Experimental results

| compound | breakdown field [MV/cm], experimental |
|---|---|
| Al2O3 (ceramic, 99.5% pure substrate ceramic) | 0.25 |
| SiO2 (amorphous, film, high-quality native oxide, approximate) | 10 |
| SiO2 (amorphous, film, median, 500 A gate oxide under TaSi2/n+ poly-Si gate) | 9 |
| C (diamond) | 4 |